Measured properties

In the laboratory, Mg80Y5Ni15 (amorphous, melt-spun ribbon) shows a Young's modulus of 46 GPa. According to lab measurements, WC (ceramic, 298 K) has a Young's modulus of 703.3 GPa. In the laboratory, Al2O3 (polycrystal, FP alumina fiber, approximate value, 298 K) shows a Young's modulus of 405 GPa. In the laboratory, As2S3 (amorphous, 298 K) shows a Young's modulus of 15.85 GPa. According to lab measurements, SiC (polycrystal, 298 K) has a Young's modulus of 402 GPa. According to lab measurements, C (polycrystal, graphite, pyrolytic graphite, as deposited below 2500 C, in the basal plane) has a Young's modulus of 30.3 GPa. In the laboratory, Al2O3 (fully dense, approximate value, 293 K) shows a Young's modulus of 415 GPa. According to lab measurements, Zr (α (hcp)) has a Young's modulus of 90 GPa. According to lab measurements, Al2O3 (ceramic) has a Young's modulus of 435 GPa. According to lab measurements, BeO (ceramic, 99.5% pure substrate, density 2.88 g/cm3) has a Young's modulus of 325 GPa. According to lab measurements, SiC (ceramic, sintered, 298 K) has a Young's modulus of 400 GPa. In the laboratory, Sm0.75Y0.25S (from cubic elastic compliance, 1/s11, along [100]) shows a Young's modulus of 55.6 GPa. According to lab measurements, ZrBe13 (cubic, 1533 K) has a Young's modulus of 172 GPa. According to lab measurements, Cu (polycrystal, annealed, 99.9% pure) has a Young's modulus of 110 GPa. In the laboratory, Cu0.584Ni0.416 (polycrystal, wire annealed at 700 C, 292 K) shows a Young's modulus of 142.9 GPa. According to lab measurements, Sm (rhombohedral, 300 K) has a Young's modulus of 49.7 GPa.